Measured properties

## P (red, relative to white P, 298 K)
Experimental results
formation enthalpy: -18 kJ/mol

## AgCl (298.15 K)
Experimental results
formation enthalpy: -127 kJ/mol

## YC2 (298 K)
Experimental results
formation enthalpy: -91 kJ/mol

## Na2W4O13
Experimental results
formation enthalpy: -4310 kJ/mol